Values from experiment

[measured] Cu (film, at 600 nm, evaporated): extinction coefficient = 2.98
[measured] InP (at 826.6 nm): extinction coefficient = 0.203
[measured] CdTe (at 400 nm): extinction coefficient = 1.02
[measured] As2Se3 (at 200000 nm, along a): extinction coefficient = 0.0091
[measured] Pd (at 633 nm): extinction coefficient = 4.32
[measured] Ti (at 600 nm): extinction coefficient = 3.49
[measured] InP (at 221.4 nm, 245 K): extinction coefficient = 2.3754
[measured] ZnTe (at 488 nm): extinction coefficient = 0.09
[measured] Pt (film, at 630 nm, electrolytically deposited): extinction coefficient = 3.37
[measured] NaCl (film, at 58000 nm): extinction coefficient = 6.04
[measured] H2O (ice, microwave, centimetre wavelengths, 263 K): extinction coefficient = 0.00079
[measured] Pd2Si (at 167.5 nm, along c): extinction coefficient = 1.055
[measured] ZnSe (film, at 515 nm): extinction coefficient = 0.0034
[measured] Ag (at 584 nm): extinction coefficient = 3.32
[measured] Pd (film, at 302.1 nm, evaporated): extinction coefficient = 2
[measured] Mo (at 1060 nm, 298 K): extinction coefficient = 3.55
[measured] Cu (at 640 nm): extinction coefficient = 3.9114
[measured] Si (at 190.7 nm): extinction coefficient = 2.73
[measured] ReSi1.75 (at 12398 nm): extinction coefficient = 0.398
[measured] Ag6In4.4Sb61Te28.6 (film, at 405 nm, crystalline phase, 298 K): extinction coefficient = 3
[measured] Ag (at 500 nm): extinction coefficient = 2.92
[measured] Ni (at 563.18 nm): extinction coefficient = 3.33
[measured] Cu (at 190.7 nm, 298 K): extinction coefficient = 1.37
[measured] Sb (at 1500 nm, in the basal plane): extinction coefficient = 5.7175
[measured] TaSi2 (P6222, at 1549.8 nm, C40, in the basal plane): extinction coefficient = 2.548
[measured] Au (at 500 nm): extinction coefficient = 1.9
[measured] InP (at 82.6 nm): extinction coefficient = 0.574
[measured] Ag (film, at 492 nm, evaporated): extinction coefficient = 2.72
[measured] Au (film, at 580 nm, very thin film, about 12.6 nm thick): extinction coefficient = 2.59
[measured] InP (at 700 nm): extinction coefficient = 0.198
[measured] Pd (at 488 nm): extinction coefficient = 3.49
[measured] Nb (at 488 nm): extinction coefficient = 2.92